Measured properties

composition & method & magnetic order \\
\hline
KCoF3 (perovskite) & experiment & antiferromagnetic \\
Fe2O3 (R-3c, hematite, below Morin transition; weakly ferromagnetic above it) & experiment & antiferromagnetic \\
Fe (film, fcc (γ), 18 Å film on Cu(001)) & experiment & antiferromagnetic \\
NiCr2O4 (spinel) & experiment & ferrimagnetic \\
Cr2S3 (trigonal) & experiment & ferrimagnetic \\
URhGe (weak itinerant) & experiment & ferromagnetic \\
La0.6Sr0.4MnO3 (film, tetragonal perovskite, epitaxial film on SrTiO3 (001)) & experiment & ferromagnetic \\
RbFe3(SO4)2(OH)6 (R-3m, jarosite, 120 degree q=0 type structure) & experiment & antiferromagnetic \\